Reported measurements

composition, source, unit cell
Cu2CoSnS4 (tetragonal), measured, a = 5.396 Å
"Ce5Sb3 (P63/mcm, D8_8)", measured, "a = 9.302 Å, c = 6.514 Å"
"Cu(UO2)2(PO4)2(H2O)8 (metatorbernite, tetragonal)", measured, a = 6.96 Å
"Cu (copper phase in Cu-B alloy, boron-saturated)", measured, a = 3.614 Å
U (α (orthorhombic)), measured, "a = 2.848 Å, b = 5.856 Å, c = 4.948 Å"
Pb6Ag3Sb11S24 (ramdohrite), measured, "a = 12.99 Å, b = 19.21 Å"
Ce2Pb(SiSe4)2 (trigonal), measured, "a = 9.351 Å, c = 27.908 Å"
"Mg2.5K2Ca1.5(H2O)30Al10Si26O72 (P63/mmc, mazzite)", measured, "a = 18.392 Å, c = 7.646 Å"
"RbC60 (fcc rock-salt, 473 K)", measured, a = 14.08 Å
"MoSi2 (β, CrSi2 type)", measured, "a = 4.596 Å, c = 6.55 Å"
Ba10(VO4)6F2 (apatite), measured, "a = 10.44 Å, c = 7.86 Å"
Al(OH)3 (hydrargillite), measured, "a = 8.62 Å, b = 5.06 Å, c = 9.7 Å"
AlPO4 (C8), measured, "a = 4.93 Å, c = 10.93 Å"
"V3Si (Pm-3n, A15)", measured, a = 4.722 Å
"YbBiPt (F-43m, MgAgAs type)", measured, a = 6.595 Å
"Rh3S4 (kingstonite, monoclinic)", measured, "a = 10.462 Å, b = 10.753 Å, c = 6.265 Å"
CuSO4(H2O)5 (triclinic cell), measured, "a = 6.14 Å, b = 10.74 Å, c = 5.99 Å"
"Ba10(PO4)6F2 (P63/m, apatite)", measured, "a = 10.153 Å, c = 7.733 Å"
NH4B(CN)4 (tetragonal), measured, "a = 7.132 Å, c = 14.745 Å"
"SmCo3.9BH4.1 (P6/mmm, CeCo4B type, 298 K)", measured, "a = 5.271 Å, c = 7.311 Å"
TlFeF3 (cubic), measured, a = 4.188 Å
Pb2Ni3Se2 (trigonal), measured, a = 5.617 Å
"La0.6Sr0.4Fe0.05Mn0.95O3 (R-3c, powder, rhombohedral perovskite)", measured, "a = 5.49 Å, c = 13.359 Å"
"Mo6Se7.6 (Chevrel phase, nominal starting composition, hexagonal cell, 298 K)", measured, "a = 9.56 Å, c = 11.17 Å"
"KNbO3 (E2_1 (perovskite type), listed as cubic)", measured, a = 4.02 Å
"FeMnTiO5 (powder, orthorhombic)", measured, "a = 9.59 Å, b = 9.96 Å, c = 3.68 Å"
CaO (face-centred cubic), measured, a = 4.81 Å
Al2O3 (rhombohedral), measured, "a = 4.759 Å, c = 12.99 Å"
"Zn(CN)2 (anti-cuprite type, 298 K)", measured, a = 5.905 Å
"CaZn2Ge2 (I4/mmm, ThCr2Si2 type)", measured, "a = 4.21 Å, c = 10.85 Å"
"BaAmO3 (Pm-3m, cubic perovskite)", measured, a = 4.35 Å
"Sr7.3Ca2.7(PO4)6F2 (P63, apatite)", measured, "a = 9.565 Å, c = 7.115 Å"